Reported measurements

- PbCl2 (given as relative density): density (lab-measured) 5.8 g/cm³
- IrB0.9 (hexagonal, theoretical density): density (lab-measured) 17.39 g/cm³
- CsO2 (powder, tetragonal, X-ray density): density (lab-measured) 3.8 g/cm³
- NdB6 (X-ray density, nominal MB6): density (lab-measured) 4.943 g/cm³